Values from experiment

[lab-measured] Al(OH)3 (P21/c, bayerite): density = 2.53 g/cm³
[lab-measured] MoSi2 (C11 tetragonal): density = 6.3 g/cm³
[lab-measured] CaC2 (II): density = 2.17 g/cm³
[lab-measured] NaSbO3 (R-3, brizziite): density = 4.95 g/cm³
[lab-measured] DyAl3: density = 5.267 g/cm³
[lab-measured] (UO2)6SO4(OH)10(H2O)12 (uranopilite): density = 3.96 g/cm³
[lab-measured] Na4SnTe4 (orthorhombic): density = 4.15 g/cm³
[lab-measured] CsGaSnS4 (β, cubic, calculated from X-ray cell): density = 3.746 g/cm³
[lab-measured] Cu (hard-drawn high-conductivity copper): density = 8.9 g/cm³
[lab-measured] ZnAl2O4 (Fd-3m, spinel): density = 4.59 g/cm³
[lab-measured] U2Al3Os (P63/mmc, MgZn2 type (C14)): density = 11.65 g/cm³
[lab-measured] Mg58.5Cu30.5Y11 (amorphous): density = 3.547 g/cm³